| compound | electron mobility [cm²/(V s)], experimental |
|---|---|
| GaAs (low doping, low electric field, 300 K) | 8500 |
| GaSb (F-43m, zincblende, high-purity, p = 1e16 cm-3, 78 K) | 10000 |